Reported measurements

- Na2B4O5(OH)4(H2O)8 (borax): unit cell (measured) a = 12.219 Å, b = 10.665 Å, c = 11.884 Å
- Cu2NiSn (Fm-3m, Cu2AlMn type (L21)): unit cell (measured) a = 5.92 Å
- SO2 (95 K): unit cell (measured) a = 6.03 Å, b = 5.94 Å, c = 6.06 Å
- Ni10P3Sn5 (Ni10P3Sn5 type, triclinic, annealed at 700 °C, in Ni-P-Sn multiphase sample): unit cell (measured) c = 10.134 Å
- Fe0.83Ca0.13Mg0.02Mn0.02SiO3 (pyroxferroite, P-1 cell, lunar sample, approximate composition): unit cell (measured) a = 6.621 Å, b = 7.551 Å, c = 17.381 Å
- VC0.5 (orthorhombic): unit cell (measured) a = 2.873 Å, c = 4.572 Å
- AlPO4 (berlinite, 293 K): unit cell (measured) a = 4.943 Å, c = 10.948 Å
- Fe2O3 (γ, maghemite, defect inverse spinel, approximate): unit cell (measured) a = 8.35 Å
- Mn0.33TaS2 (P6322): unit cell (measured) a = 5.757 Å
- PdTe (P63/mmc, NiAs type): unit cell (measured) a = 4.127 Å
- NdBa0.5Sr0.5Co1.9Cu0.1O5 (P4/mmm, powder, tetragonal double perovskite, oxygen content 5+delta): unit cell (measured) a = 3.842 Å, c = 7.686 Å
- Ba(Pr0.5Ta0.5)O3 (perovskite, simple perovskite subcell of ordered structure): unit cell (measured) a = 4.27 Å
- NpOS (P4/nmm, PbFCl type): unit cell (measured) a = 3.825 Å
- PdCu (cubic): unit cell (measured) a = 3.004 Å
- PbO2 (P42/mnm, rutile type): unit cell (measured) a = 4.98 Å, c = 3.4 Å
- Ca2SiO4 (γ): unit cell (measured) a = 5.07 Å, b = 11.2 Å, c = 6.73 Å
- Ca3(AlO2)6(SiO2)18(H2O)16 (epistilbite): unit cell (measured) a = 9.08 Å, b = 17.74 Å, c = 10.25 Å
- KTaGeS5 (triclinic): unit cell (measured) a = 6.937 Å, b = 6.95 Å, c = 8.844 Å
- Co2Al5 (D8_11 type): unit cell (measured) a = 7.656 Å
- PbBi2S4 (galenobismutite): unit cell (measured) b = 14.569 Å
- La (α (hexagonal)): unit cell (measured) a = 3.77 Å, c = 12.159 Å
- CsCd4Ga5Se12 (hexagonal setting of rhombohedral cell): unit cell (measured) a = 14.4 Å, c = 9.791 Å
- SrThF6 (P-3c1, LaF3 type): unit cell (measured) a = 7.162 Å, c = 7.324 Å
- KBiO3 (Pm-3m, cubic perovskite, high-pressure synthesised): unit cell (measured) a = 4.229 Å